composition	vacancy formation energy (lab-measured) [eV]
Ag (recommended monovacancy formation enthalpy)	0.99
Au (single vacancy, central value of several studies)	0.95
Al (fcc, average of most reliable published experimental values)	0.67
Cu (fcc)	1.22
Ag	1.11
Cu (Fm-3m, fcc)	1.17
In (monovacancy, trapping model analysis)	0.48
Au (approximate value)	1
Pt (Fm-3m, fcc)	1.31
Pd (monovacancy enthalpy)	1.85
Al (monovacancy)	0.67
CeO2 (enthalpy of reduction per oxygen vacancy, intrinsic reduction model, for O)	4.67
Au (for Au)	0.87
Ti	1.27
Co (Fm-3m, polycrystal, fcc, inferred from quenched-in internal friction, attribution to single vacancies uncertain, 833 to 1333 K)	1.25
Na (Im-3m, bcc, for Na)	0.395
Cd (hexagonal)	0.47
Fe3Si (Fm-3m, DO3, approximate, stoichiometric composition, for Fe)	0.75
Au (Fm-3m, fcc)	0.93
Zn	0.53
Cu (simultaneous fit to several data sets)	1.28
Pt (Fm-3m, fcc)	1.32
CeO2 (reduction enthalpy, releasing 1/2 O2, for O)	4.2
Ag (fcc)	1.09
Pb (Fm-3m, fcc)	0.53
FeAl (B2)	0.89
Fe (α, paramagnetic)	1.6
Ta (for Ta)	2.8
Ag (fcc)	1.11
Ge	2.6
Ag (fcc, monovacancy)	1.16
Cd (monovacancy enthalpy, suggested value)	0.41